According to lab measurements, As4O6 has a melting point of 312.8 °C.
In the laboratory, CdSm2S4 (I-43d, Th3P4 type) shows a melting point of 1590 °C.
In the laboratory, CaAl2O4 (incongruent) shows a melting point of 1600 °C.
In the laboratory, Pt0.908Ru0.092 (liquidus, Pt-5 wt% Ru) shows a melting point of 1795 °C.
In the laboratory, TiAl (P4/mmm, L1_0) shows a melting point of 1480 °C.
In the laboratory, FeBe5 (fcc MgCu2 type, incongruent, peritectic) shows a melting point of 1375 °C.
According to lab measurements, As (α, rhombohedral, under 28 atm) has a melting point of 817.1 °C.
According to lab measurements, Tl4SnSe4 has a melting point of 435 °C.